Laboratory data

In the laboratory, Ti0.98Fe0.02O2 (printed per dopant cation) shows a saturation moment per atom of 0.016 μB. According to lab measurements, BiCrO3 (approximate weak net moment of antiferromagnet, below 120 K) has a saturation moment per atom of 0.01 μB. In the laboratory, Gd5Si4 (maximum observed, may be below full saturation) shows a saturation moment per atom of 4.02 μB. According to lab measurements, Sr1.61La0.26Ba0.13FeMoO6 (I4/m, polycrystal, tetragonal double perovskite, 15.7% Fe/Mo antisite disorder) has a saturation moment per atom of 0.285 μB. According to lab measurements, Fe (derived from measured saturation magnetisation, 0 K) has a saturation moment per atom of 2.221 μB. In the laboratory, Gd0.6Dy0.4Co5 shows a saturation moment per atom of 0.0783 μB. According to lab measurements, MnFe2O4 (extrapolated to 0 K, 0 K) has a saturation moment per atom of 0.714 μB. According to lab measurements, ZrFe2 has a saturation moment per atom of 1.13 μB. In the laboratory, Y2Co7 shows a saturation moment per atom of 0.822 μB. In the laboratory, Nd3Co3Ni10B2 (100 K) shows a saturation moment per atom of 0.5 μB. In the laboratory, Mg0.52Mn0.51Fe1.97O4.001 (extrapolated to 0 K, 0 K) shows a saturation moment per atom of 0.46 μB. According to lab measurements, GdFe10V2 (I4/mmm, ThMn12 type, 4.2 K) has a saturation moment per atom of 0.687 μB. In the laboratory, MnIn0.2Cr1.8S4 (Fd-3m, spinel) shows a saturation moment per atom of 0.164 μB. According to lab measurements, Fe (from low-temperature saturation magnetisation) has a saturation moment per atom of 2.22 μB. In the laboratory, BaIrO3 (9R, weak ferromagnetism, approximate, below Tc) shows a saturation moment per atom of 0.006 μB. In the laboratory, Fe (approximate, magnetically ordered state) shows a saturation moment per atom of 2.2 μB.